Measurements on TiO2 (powder, 2p1/2, 85% anatase/15% rutile support with 0.3 wt% Au-Pd, for Ti) yield a core-level binding energy of 464.6 eV. Measurements on Fe2SiO4 (O 1s, for O) yield a core-level binding energy of 532.5 eV. Measurements on Ce (4p1/2, for Ce) yield a core-level binding energy of 223.3 eV. By experiment, one obtains for Ho (5s, multiplet split, for Ho) a core-level binding energy of 49.3 eV. Measurements on Re (5p3/2, for Re) yield a core-level binding energy of 35 eV. Measurements on Tm (4d5/2, for Tm) yield a core-level binding energy of 175.5 eV. By experiment, one obtains for AgCl (powder, 3d3/2, for Ag) a core-level binding energy of 373.6 eV. By experiment, one obtains for Ce (3d3/2, for Ce) a core-level binding energy of 902 eV.